- Pd ((100) face, initial heat, for CO): heat of adsorption (experimental) 36.5 kcal/mol
- W ((114) face, initial heat, for H2): heat of adsorption (experimental) 34 kcal/mol